Laboratory data

CdPr (Pm-3m, CsCl type, 298 K) | measured | unit cell a = 3.829 Å
YAlO3 (orthorhombic) | measured | unit cell a = 5.176 Å, b = 5.307 Å, c = 7.355 Å
NaNO2 (ferroelectric, orthorhombic Im2m, 298 K) | measured | unit cell a = 3.568 Å, b = 5.576 Å, c = 5.392 Å
FeAl2(PO4)2(OH)2(H2O)6 (vauxite) | measured | unit cell c = 6.14 Å